Measured properties

BaB8O13 | measured | melting point 890 °C
UO2 (fluorite) | measured | melting point 2800 °C